Experimental results

| composition | Poisson's ratio, experimental |
|---|---|
| KCl (Fm-3m, rock salt, Hill average of single-crystal elastic constants, 298 K) | 0.28 |
| AlSb (polycrystal, 298 K) | 0.26 |
| UO2 (ceramic, sintered, corrected for porosity) | 0.32 |
| Cr (300 K) | 0.215 |
| BaTiO3 (polycrystal, tetragonal, polycrystal average from single-crystal data, 293 K) | 0.332 |
| Y3Al5O12 (laser rod material) | 0.25 |
| Si3N4 (ceramic, commercial sintered grade AS800, 298 K) | 0.27 |
| MoSi2 (ceramic) | 0.17 |